Q: What thermal conductivity has been measured for LaB6 (ceramic, total, hot-pressed, 298 K)?
A: 47.7 W/(m K).

Task: give the experimental result for Cu (polycrystal, annealed, average over 20 to 300 K, 20 to 300 K).
Answer: thermal conductivity 474 W/(m K)